{"formula": "Th (Fm-3m, fcc, for Th-Th)", "source": "measured", "bond length [Å]": 3.57}